{"formula": "Mg5.5Al2.48Fe3.96(Si5.33Al2.66)O20(OH)16 (powder, chlorite (ripidolite), Fe3+ doublet, 10.1% area, for Fe, 298 K)", "source": "experimental", "quadrupole splitting [mm/s]": 0.6}
{"formula": "Sn (β, 4a site, for Sn, 298 K)", "source": "experimental", "quadrupole splitting [mm/s]": 0.29}
{"formula": "Fe5Ge3 (P63/mmc, β, B8_2, 2c site, paramagnetic state, for Fe, 520 K)", "source": "experimental", "quadrupole splitting [mm/s]": 0.39}
{"formula": "TmFe4B4 (R1+eFe4B4 tetragonal (eta phase), approximate formula, slight rare-earth excess, for Fe, 300 K)", "source": "experimental", "quadrupole splitting [mm/s]": 0.55}
{"formula": "Gd2Fe14B (4c site, for Fe, 298 K)", "source": "experimental", "quadrupole splitting [mm/s]": 0.28}
{"formula": "CoTiO3 (Fe probe in CoTiO3, for Fe, 298 K)", "source": "experimental", "quadrupole splitting [mm/s]": 0.58}
{"formula": "KAuI4 (for Au, 4.2 K)", "source": "experimental", "quadrupole splitting [mm/s]": 1.3}
{"formula": "Fe2.31Mg0.18Mn0.07Ca0.07Al1.96Si3.25O12 (Ia-3d, powder, almandine garnet, Fe2+ in dodecahedral 24c site; natural crystal, for Fe, 298 K)", "source": "experimental", "quadrupole splitting [mm/s]": 3.5}
{"formula": "FeOOH (β, doublet with 61.4% of area, for Fe, 298 K)", "source": "experimental", "quadrupole splitting [mm/s]": 0.53}
{"formula": "FeSi (P213, B20 (FeSi type), for Fe, 0 K)", "source": "experimental", "quadrupole splitting [mm/s]": 0.73}
{"formula": "FePd (P4/mmm, film, L1_0, magnetically split sextets, 4.5 nm epitaxial film on MgO(100), almost equiatomic, for Fe)", "source": "experimental", "quadrupole splitting [mm/s]": 0.2}
{"formula": "N2H6FeF5 (powder, for Fe, 77 K)", "source": "experimental", "quadrupole splitting [mm/s]": 0.41}